Experimental results

## CoRhFeO4 (Fd-3m, ceramic, at 700 nm, spinel, approximate)
Experimental results
extinction coefficient: 0.25

## Ni (film, at 617 nm)
Experimental results
extinction coefficient: 4.02